| composition | defect level above the valence band [meV], experimental |
|---|---|
| SiC (P63mc, 6H, acceptor, hexagonal-like site, for B) | 698 |
| GaN (film, acceptor, Ga site, acceptor concentration 4e19 cm-3, for Mg) | 170 |
| CuInSe2 (film, acceptor, from free-to-bound emission, for Cu vacancy, 12 K) | 60 |
| Ge (acceptor, assignment to Cu-H not definitive, for Cu-H complex) | 175 |
| SiC (P63mc, 4H, shallow acceptor, for B) | 285 |
| Si (acceptor, ionisation energy, for Ga) | 72 |
| SiC (P63mc, 6H, acceptor, k1 site, tentative assignment, for Al, 150 to 320 K) | 245 |
| InP (acceptor, In site, for Zn) | 46.4 |
| Ge (acceptor, for Ga) | 11.2 |
| Al0.3Ga0.7As (acceptor, LPE material, for Ge) | 67 |
| ZnO (As-related acceptor, shallower of two, for As) | 115 |
| SiC (P63mc, 4H, acceptor, hexagonal site, approximate, for B) | 655 |
| SiC (P63mc, 4H, acceptor, cubic and hexagonal sites alike, for B) | 647 |
| GaP (acceptor, Ga site, low temperature, for Zn) | 70 |
| Si (interstitial Fe (tentative assignment), hole trap activation energy, CZ, annealed 900 C 10 s, for Fe) | 450 |
| GaP (acceptor, for C) | 54.9 |
| ZnSe (acceptor, shallower of two listed levels, for P) | 85 |
| Si (Fd-3m, diamond, acceptor, typical activation energy, for B, 300 K) | 45 |
| ZnSe (film, acceptor, from free electron-to-acceptor transition, for N, 10 K) | 109 |
| GaAs (acceptor, Sn on As site, for Sn) | 167 |
| Si (acceptor, ground state, for B) | 45.7 |
| CdTe (acceptor on Cd site, 1s3/2 ground state, for Ag) | 107.5 |
| Ge (double acceptor, second level, for Be) | 58 |
| Si (acceptor, 0/-, substitutional, for In) | 155 |